K2ZrSi6O15 (P-1, dalyite) by measurement -> density 2.84 g/cm³
Y (hexagonal, 75 K) by measurement -> density 4.497 g/cm³
AlN (293 K) by measurement -> density 3.247 g/cm³
Ti3AlCN (312 MAX phase) by measurement -> density 4.5 g/cm³
MoO3 (orthorhombic) by measurement -> density 4.69 g/cm³
SiO2 (P63/mmc, high tridymite, high-temperature form) by measurement -> density 2.2 g/cm³
Mn1.3Mg0.34Zn0.22Fe0.12SiO4 (Pnma, olivine) by measurement -> density 4.082 g/cm³
Ba2TiSi2O8 (P4bm, fresnoite) by measurement -> density 4.43 g/cm³
Pr3Pb0.1Ga1.6Se7 (hexagonal, calculated from X-ray cell) by measurement -> density 6.192 g/cm³
NaAlSi3O8 (albite, given as specific gravity, natural mineral) by measurement -> density 2.62 g/cm³
MnSO4(H2O)1 (szmikite) by measurement -> density 2.87 g/cm³
NH4Cl (sal ammoniac) by measurement -> density 1.5 g/cm³
PuO by measurement -> density 13.89 g/cm³
NiCO3 by measurement -> density 4.388 g/cm³
InP (F-43m, zincblende, 1073 K) by measurement -> density 4.655 g/cm³
Ca4Be2Al2Si9O26(OH)2 (bavenite) by measurement -> density 2.7 g/cm³